Measured properties

CaCO3 (R-3c, at 1041.7 nm, calcite, along c, 291 K) by measurement -> refractive index 1.4798
MgCr2O4 (Fd-3m, at 589 nm, magnesiochromite (spinel)) by measurement -> refractive index 2.035
SrSiO3 (at 589 nm, hexagonal Sr3Si3O9, in the basal plane) by measurement -> refractive index 1.599
AlPO4(H2O)2 (at 589 nm, middle principal value) by measurement -> refractive index 1.588
Ca2SiO4 (at 589 nm, biaxial positive form, least principal value) by measurement -> refractive index 1.725
PbSO4 (at 589 nm, anglesite, least principal value, 473 K) by measurement -> refractive index 1.8726
Ca5(BO3)2SiO4 (at 589 nm, middle principal value) by measurement -> refractive index 1.682
NaHoF4 (P-6, hexagonal, in the basal plane) by measurement -> refractive index 1.486
NaCl (at 520 nm) by measurement -> refractive index 1.53
CaHAsO4 (at 589 nm, least principal value) by measurement -> refractive index 1.635
Al2SiO5 (at 589 nm, sillimanite, mean index) by measurement -> refractive index 1.66
Na2Fe2Al(PO4)3 (P21/c, at 589 nm, wyllieite, natural mineral, middle principal value) by measurement -> refractive index 1.691